Values from experiment

compound & method & reflectance [%] \\
\hline
Al (at 488 nm) & experiment & 92 \\
Cu (at 589 nm, derived from measured n and k) & experiment & 73 \\